composition	linear thermal expansion coefficient (experimental) [10⁻⁶/K]
TiN (cubic)	8
Ca2Th(Si8O20) (tetragonal, along a, 298 K)	0.2
UO2 (298 to 2023 K)	11
Al(OH)3 (gibbsite, along b)	11
NaCl (fcc, 200 K)	35
LiAlSiO4 (β eucryptite, along c)	-18
ZrN (cubic, 293 to 1273 K)	7.2
LiH (Fm-3m, NaCl type, 6Li isotope, 413 to 513 K)	50
Fe (γ, differential coefficient, in the γ stability range above 1185 K)	23
Ni (fcc, 293 to 773 K)	15
CaFeSn(PO4)3 (powder, NZP type, along c, 298 to 1073 K)	6.6
MgO (cubic, 273 to 1273 K)	14